Experimental results

Researchers measured UNi2Al3 (spin density wave) and found that its magnetic order is antiferromagnetic.

Researchers measured La2MnNiO6 (B-site ordered perovskite) and found that its magnetic order is ferromagnetic.

Researchers measured Mn3In and found that its magnetic order is ferrimagnetic.

Researchers measured K0.8Fe1.6Se2 (blocked antiferromagnetic order) and found that its magnetic order is antiferromagnetic.

When AlCr2 is measured, the magnetic order is antiferromagnetic.

When Ho2O2SO4 (canted, moments in ac plane) is measured, the magnetic order is antiferromagnetic.

Researchers measured Lu2Fe16.3Mn0.7 (P63/mmc, Th2Ni17 type) and found that its magnetic order is ferromagnetic.

When Fe3(PO4)O3 (R3m) is measured, the magnetic order is antiferromagnetic.

Researchers measured Ni (fcc) and found that its magnetic order is ferromagnetic.

When U2N3 (P-3m1, β, La2O3 type) is measured, the magnetic order is ferromagnetic.

Researchers measured Sm2Fe17N3 (rhombohedral) and found that its magnetic order is ferromagnetic.

Researchers measured BaIrO3 (C2/m, 9R, weak ferromagnetism) and found that its magnetic order is ferromagnetic.